Laboratory data

Researchers measured YAlO3 and found that its thermal conductivity is 14 W/(m K). When SiC (ceramic, pressureless sintered) is measured, the thermal conductivity is 79.1 W/(m K). When KAl2(AlSi3O10)(OH)2 (muscovite, normal to the lamellae, along c) is measured, the thermal conductivity is 0.84 W/(m K). Researchers measured GaSe (in the basal plane) and found that its thermal conductivity is 9 W/(m K). Researchers measured Li (Im-3m, bcc, 298 K) and found that its thermal conductivity is 76.8 W/(m K). When KAl2(AlSi3O10)(OH)2 (muscovite, perpendicular to cleavage, along c) is measured, the thermal conductivity is 0.6694 W/(m K). Researchers measured In (superconducting state; typical value, depends on purity and specimen size, 0.4 K) and found that its thermal conductivity is 1.2 W/(m K). Researchers measured AgI (F-43m, sphalerite, 300 K) and found that its thermal conductivity is 0.4 W/(m K). When Cu26Cr2Ge6S32 (P-43n, polycrystal, colusite, lattice part, 700 K) is measured, the thermal conductivity is 0.5 W/(m K). Researchers measured NbN0.75 (1273 K) and found that its thermal conductivity is 10.6 W/(m K). Researchers measured V (polycrystal, 200 K) and found that its thermal conductivity is 31 W/(m K). Researchers measured Ti (1500 K) and found that its thermal conductivity is 25 W/(m K). Researchers measured Pt (298 K) and found that its thermal conductivity is 69.1 W/(m K). Researchers measured Si3N4 (400 K) and found that its thermal conductivity is 13.8 W/(m K). When C (monolayer, graphene, single layer supported on SiO2; phonon non-equilibrium neglected, likely overestimated, in the basal plane, 298 K) is measured, the thermal conductivity is 840 W/(m K). When (In2O3)0.71(ZnO)0.29 (amorphous, film, lattice part, electron part subtracted by Wiedemann-Franz; 200 nm film; composition is that of sputtering target) is measured, the thermal conductivity is 1.85 W/(m K).